[experimental] GaN (P63mc, wurtzite): refractive index = 2.5
[experimental] Pb2SiO4 (at 589 nm, approximate): refractive index = 2.1
[experimental] Pb2(CO3)Cl2 (at 589 nm, phosgenite, in the basal plane): refractive index = 2.1
[experimental] K2HfF6 (at 589 nm, least principal value): refractive index = 1.4
[experimental] ZnS (zincblende): refractive index = 2.3
[experimental] BN (F-43m, at 589 nm, cubic (zincblende), 300 K): refractive index = 2.1
[experimental] CaAl2Si2O8(H2O)4.5 (at 589 nm, gismondine, least principal value): refractive index = 1.5
[experimental] Si (Fd-3m, at 3000 nm, diamond): refractive index = 3.4
[experimental] Ta2O5 (film, at 400 nm): refractive index = 2.2
[experimental] RbGa(SO4)2(H2O)12 (at 589 nm, alum): refractive index = 1.5
[experimental] RbAlSiO4 (at 589 nm, middle principal value): refractive index = 1.5
[experimental] CsCe(SO4)2(H2O)4 (P21/c, at 435 nm, least principal value): refractive index = 1.5